Values from experiment

## Ge (component via doubly negative Ge vacancies, ion-implanted As, for As, 723 to 823 K)
Lab-measured results
activation energy of diffusion: 2.9 eV

## Si (low impurity concentration, for H, along [111])
Lab-measured results
activation energy of diffusion: 0.48 eV